Reported measurements

Task: give the experimental result for Ag3SbS3 (at 670.8 nm, pyrargyrite, in the basal plane, 298 K).
Answer: refractive index 3.084